| formula | standard entropy [J/(mol K)], experimental |
|---|---|
| CdTe (298 K) | 100.4 |
| Mg(OH)2 (P-3m1, brucite, 298 K) | 63.18 |
| Mg2P2O7 (α, 298 K) | 154.8 |
| CuCl (298.15 K) | 84.5 |
| NiS (298 K) | 52.97 |
| FeMoO4 (monoclinic, 298 K) | 129.3 |
| Tl (α, 298 K) | 64.21 |
| CsF (298 K) | 88.28 |
| CrSi2 (298 K) | 58.6 |
| TiB2 (hexagonal, 298 K) | 28.5 |
| CuO (monoclinic, 298 K) | 43.5 |
| Ni0.1Zn0.9Fe2O4 | 154 |
| Sr (298.15 K) | 55.68 |
| Al2O3 (hexagonal, 298.15 K) | 51 |
| PbO (β, orthorhombic) | 69 |
| MoCl5 (298 K) | 238.6 |
| UO3 (298 K) | 99 |
| ZnO (zincite, 298 K) | 43.2 |
| SnSe (298.15 K) | 89.5 |
| Ti (298 K) | 30.72 |
| Y (P63/mmc, α, 298 K) | 44.788 |
| CdGeAs2 (integrated from measured Cp, 298 K) | 153 |
| SnO (tetragonal, 298.15 K) | 57.2 |
| SeCl4 (298 K) | 184 |
| Ca4Al2Cl(SO4)0.5(OH)12(H2O)6 (298 K) | 820 |
| CdI2 (α (C6), 298 K) | 157.6 |
| HgCl2 (orthorhombic) | 146 |
| KBF4 (orthorhombic, 298 K) | 130 |
| Ag (Fm-3m, fcc, annealed, 298.15 K) | 42.68 |
| Fe7Se8 (298 K) | 613.8 |
| MgO (periclase, 298 K) | 26.94 |
| Mg2SiO4 (forsterite, 298.15 K) | 94.11 |